Reported measurements

[experimental] GaAs (semi-insulating, microwave frequencies): static permittivity = 13
[experimental] NdAlO3 (ceramic, at microwave frequency): static permittivity = 22
[experimental] Zn1.8SiO3.8 (ceramic, microwave frequency, nominal composition, sintered at 1300 C): static permittivity = 6.6
[experimental] Pb(Ti0.48Zr0.52)O3 (ceramic, poled, perpendicular to poling axis, constant strain (clamped)): static permittivity = 612
[experimental] YCa4O(BO3)3 (22 component, 298 K): static permittivity = 12
[experimental] SiO2 (component 22, at 94 GHz, in the basal plane, 298 K): static permittivity = 4.4
[experimental] K5Sr22Nb51O152 (tetragonal tungsten bronze, single domain, at 15 kHz, along c, 295 K): static permittivity = 820
[experimental] SiO2 (quartz, 298 K): static permittivity = 4.4
[experimental] CaLa4Ti5O17 (ceramic, microwave, at 3.67 GHz): static permittivity = 55
[experimental] CuFe2O4 (polycrystal, real part at 4.55 GHz): static permittivity = 9.2
[experimental] Pr2O3 (film, single-crystal epitaxial film): static permittivity = 30
[experimental] LiTaO3 (at 1 kHz, pyroelectric element): static permittivity = 47
[experimental] SiC (β): static permittivity = 10
[experimental] Al2O3 (R-3c, sapphire, microwave, about 10 GHz, along c): static permittivity = 11
[experimental] PbI2 (at 0.5-1 MHz): static permittivity = 21
[experimental] AlN (ceramic, hot-pressed, at 1 kHz, 298 K): static permittivity = 8.7